Experiments find that PbMn8O16 (coronadite) has a monoclinic angle β of 90.38 °.
Experiment gives CuDy3.33Pb1.5Se7 (monoclinic) a monoclinic angle β of 104.59 °.
Experiment gives BaBiO3 (powder, monoclinic) a monoclinic angle β of 90.2 °.
Experiments find that PdNa2P2O7 has a monoclinic angle β of 114.11 °.
Experiment gives Li4Zn1.5SbO6 (powder) a monoclinic angle β of 111.15 °.
Experiment gives Na2Cu(CO3)2 (powder, juangodoyite) a monoclinic angle β of 116.23 °.
Experiments find that PbZnFe(AsO4)2(H2O) (tsumcorite) has a monoclinic angle β of 115.3 °.
Experiments find that Fe2TiO5 (monoclinic, V3O5 type) has a monoclinic angle β of 110.9 °.
Experiment gives SiO2 (coesite) a monoclinic angle β of 120.34 °.
Experiments find that Li4FeSbO6 has a monoclinic angle β of 109.49 °.
Experiments find that NdIr3B2 (ErIr3B2 type) has a monoclinic angle β of 90.8 °.
Experiments find that Cs2Cr2O7 has a monoclinic angle β of 97.61 °.
Experiments find that MgZn2 (η', distorted Ni2In (B8_2) type, precipitate in Al-Zn-Mg alloy) has a monoclinic angle β of 120 °.
Experiment gives K14Fe4O13 (Na14Al4O13 type) a monoclinic angle β of 120.31 °.
Experiments find that FeGe (monoclinic, slightly Ge-deficient) has a monoclinic angle β of 103.6 °.
Experiment gives Ca2.4Sr0.6Co4O9 (powder, misfit-layered cobaltite, oxygen content 9+delta) a monoclinic angle β of 98.123 °.